Experimental results

compound & method & refractive index \\
\hline
Li2K4Si6O15 (at 589 nm, middle principal value) & experiment & 1.5 \\
YAlO3 (Ce-doped scintillator) & experiment & 2 \\
CdSe (at 10000 nm, hexagonal, in the basal plane) & experiment & 2.4 \\
Ba2NaNb5O15 (at 1064 nm, principal axis x = b, greatest principal value) & experiment & 2.3 \\
CaAl2(CO3)2(OH)4(H2O)3 (P-1, at 589 nm, alumohydrocalcite, least principal value) & experiment & 1.5 \\
Nd2O3 (film, at 550 nm) & experiment & 1.9 \\
SiO2 (at 198 nm, α-quartz, in the basal plane, 298 K) & experiment & 1.7 \\
AgInTe2 (I-42d, film, at 650 nm, chalcopyrite) & experiment & 3.3 \\
CaCuSi4O10 (at 589 nm, cuprorivaite, in the basal plane) & experiment & 1.6 \\
Ag (at 500 nm) & experiment & 0.11 \\
NaAlSi3O8 (at 589 nm, albite, high-temperature modification, middle principal value) & experiment & 1.5 \\
K2Mg(SO4)2(H2O)6 (at 589 nm, picromerite, mean index) & experiment & 1.5 \\